Values from experiment

compound, source, superconducting temperature [K]
"V3Sn (Pm-3n, A15, highest reported, composition may deviate from 3:1)", measured, 7
Nb2Ru3, measured, 1.2
"La1.85Sr0.15CuO4 (ceramic, K2NiF4 type (T phase), nominal composition)", measured, 38
"La1.85Sr0.15Cu0.975Zn0.025O4 (onset, oxygen content 4-y)", measured, 17